{"formula": "OsTi (Pm-3m, B2)", "source": "measured", "superconducting temperature [K]": 0.46}
{"formula": "(TaNb)7(HfZrTi)2 (film, bcc, sputtered, 100 nm thick)", "source": "measured", "superconducting temperature [K]": 2.69}
{"formula": "Mo6Te6I2 (Chevrel phase)", "source": "measured", "superconducting temperature [K]": 2.6}
{"formula": "YB6 (powder)", "source": "measured", "superconducting temperature [K]": 6}
{"formula": "Bi2Sr2CaCu2O8 (transition width 3.5 K)", "source": "measured", "superconducting temperature [K]": 89}
{"formula": "YBa2Cu3O6.81 (film, resistive onset, oxygen content inferred from c)", "source": "measured", "superconducting temperature [K]": 86}
{"formula": "Nb3Sn0.85In0.15 (Pm-3n, A15)", "source": "measured", "superconducting temperature [K]": 18.3}
{"formula": "Y0.6Al0.4Ba2Cu3O7", "source": "measured", "superconducting temperature [K]": 62}
{"formula": "V4HfZr (Fd-3m, C15)", "source": "measured", "superconducting temperature [K]": 10}
{"formula": "Ti", "source": "measured", "superconducting temperature [K]": 0.42}
{"formula": "MgB2 (P6/mmm, AlB2 type)", "source": "measured", "superconducting temperature [K]": 39.4}
{"formula": "CeCu2Si2 (polycrystal, approximate, at zero pressure, sample dependent)", "source": "measured", "superconducting temperature [K]": 0.7}
{"formula": "Bi2CaSr2Cu2O8 (Bi2122)", "source": "measured", "superconducting temperature [K]": 85}
{"formula": "HgBa2Ca2Cu3O8 (P4/mmm, Hg-1223)", "source": "measured", "superconducting temperature [K]": 134}
{"formula": "Pb1.2Mo6Se8 (R-3, polycrystal, Chevrel phase, nominal composition)", "source": "measured", "superconducting temperature [K]": 3.9}
{"formula": "SrTiO3 (1e+20 carriers per cm³, electron-doped, approximate, near maximum)", "source": "measured", "superconducting temperature [K]": 0.5}
{"formula": "Tl2Ba2CaCu2O8 (Tl-2212)", "source": "measured", "superconducting temperature [K]": 100}
{"formula": "Pd1.1Te (B8_1)", "source": "measured", "superconducting temperature [K]": 4.07}
{"formula": "LuNi2B2C (approximate)", "source": "measured", "superconducting temperature [K]": 16}
{"formula": "B3Ru7 (P63mc, D10_2, Fe3Th7 type)", "source": "measured", "superconducting temperature [K]": 2.6}
{"formula": "Li2Pd3B (specific heat jump, zero field)", "source": "measured", "superconducting temperature [K]": 7}
{"formula": "CeCu2Si2 (I4/mmm, ThCr2Si2 type, S-phase, slight Cu excess)", "source": "measured", "superconducting temperature [K]": 0.68}
{"formula": "YBa2Cu3O7 (123 structure, highest reached)", "source": "measured", "superconducting temperature [K]": 95}
{"formula": "Fe0.1Co0.2Ni0.1Rh0.3Ir0.3Zr2 (I4/mcm, CuAl2 type)", "source": "measured", "superconducting temperature [K]": 7.8}